Reported measurements

Pd1.25Te2 was studied experimentally, and its superconducting temperature equals 2.2 K.

La1.9Ca0.1CuO4 (transition midpoint; nominal O4) was studied experimentally, and its superconducting temperature equals 20 K.

As measured, Na0.35CoO2(H2O)1.3 is found to have a superconducting temperature of 4.7 K.

As measured, U6Co is found to have a superconducting temperature of 2.5 K.

As measured, Cu0.12Bi2Se3 (zero field, resistance does not reach zero) is found to have a superconducting temperature of 3.8 K.

Tl2Ca2Ba2Cu3O10 (approximate, oxygen content 10+delta) was studied experimentally, and its superconducting temperature equals 120 K.

As measured, PdH0.92 is found to have a superconducting temperature of 4.8 K.

YBa2Cu3O7 (film, zero resistance; onset 102 K; oxygen-deficient O7-δ, minor barium copper oxide phase) was studied experimentally, and its superconducting temperature equals 92 K.

DyBa2Cu3O7 (film, oxygen-deficient O7-x, MBE film on SrTiO3) was studied experimentally, and its superconducting temperature equals 89 K.

As measured, Ba4BiPb2TlO12 (onset) is found to have a superconducting temperature of 10.7 K.

PbMo6S8 (film, Chevrel, sputtered, annealed in Pb vapour, nominal composition) was studied experimentally, and its superconducting temperature equals 13.3 K.

MoC (Fm-3m, B1, onset of broad transition, splat cooled) was studied experimentally, and its superconducting temperature equals 14.3 K.

As measured, YBa2Cu3O6.84 (zero resistance; oxygen content estimated from c-axis parameter) is found to have a superconducting temperature of 90 K.

As measured, Bi4O4S3 (polycrystal, onset, approximate, later measurement) is found to have a superconducting temperature of 5 K.

As measured, Cd (hcp) is found to have a superconducting temperature of 0.519 K.

As measured, Zr is found to have a superconducting temperature of 0.55 K.

Ba0.6K0.4BiO3 (polycrystal, cubic perovskite) was studied experimentally, and its superconducting temperature equals 31 K.

As measured, TbMo6S8 (Chevrel phase) is found to have a superconducting temperature of 2.1 K.

As measured, La1.92Sr0.08CuO4 (Cmce, oxygen-deficient) is found to have a superconducting temperature of 10 K.

NbN0.988 was studied experimentally, and its superconducting temperature equals 14.9 K.

CeCu2Si2 (annealed in Cu atmosphere) was studied experimentally, and its superconducting temperature equals 0.63 K.

Tl2Ba2Ca2Cu3O10 (oxygen excess delta, optimum Tc) was studied experimentally, and its superconducting temperature equals 128 K.

Tl2Ba2CuO6 (heavily overdoped) was studied experimentally, and its superconducting temperature equals 15 K.

ZrV2 (annealed and quenched from 1200 C) was studied experimentally, and its superconducting temperature equals 9.64 K.